PbF2 | measured | static permittivity 29.3
LiTaO3 (high frequency (radio frequency or higher), in the basal plane) | measured | static permittivity 41
Al2O3 (ceramic, α, at 1 kHz, 99.5% pure, bulk density 3.87 g/cm3, 298 K) | measured | static permittivity 9.8
LiNbO3 (eps22, clamped, congruent undoped, in the basal plane, 298 K) | measured | static permittivity 62
ZnO | measured | static permittivity 7.8
CaLa4Ti4O15 (P-3c1, ceramic, hexagonal perovskite, at microwave frequency) | measured | static permittivity 41
Be3Al2Si6O18 (beryl, radio frequency, along c) | measured | static permittivity 6.16
ZrO2 (film, grown by atomic layer deposition) | measured | static permittivity 20
Sr2Nb2O7 (ceramic, at 1 kHz, hot pressed, grain-oriented, parallel to forging direction, 293 K) | measured | static permittivity 58.6
SrTiO3 (film, ALD film, after annealing) | measured | static permittivity 180
LiNbO3 (unclamped, along a) | measured | static permittivity 84
Ba0.6Sr0.4TiO3 (film, 5 mol% Mg doped, at 100 MHz, polycrystalline film annealed at 750 C) | measured | static permittivity 386